{"formula": "Co0.806Ni0.194 (for Co, 1436 to 1666 K)", "source": "measured", "activation energy of diffusion [kcal/mol]": 65.9}
{"formula": "Cu (Fm-3m, fcc, slightly curved Arrhenius plot, for Cu)", "source": "measured", "activation energy of diffusion [kcal/mol]": 49.6}
{"formula": "Ta (for N)", "source": "measured", "activation energy of diffusion [kcal/mol]": 37.8}
{"formula": "GeO2 (amorphous, vitreous, for He)", "source": "measured", "activation energy of diffusion [kcal/mol]": 4.9}
{"formula": "Pu (δ, chemical diffusion, 3-7.9 at% Ga, for Ga, 623 to 790 K)", "source": "measured", "activation energy of diffusion [kcal/mol]": 37.35}
{"formula": "Na (polycrystal, for In, 293 to 363 K)", "source": "measured", "activation energy of diffusion [kcal/mol]": 11.64}
{"formula": "Li (polycrystal, 92.5% purity, for Ag, 338 to 434 K)", "source": "measured", "activation energy of diffusion [kcal/mol]": 12.83}
{"formula": "Ag0.65Au0.35 (for Au, 903 to 1283 K)", "source": "measured", "activation energy of diffusion [kcal/mol]": 46.67}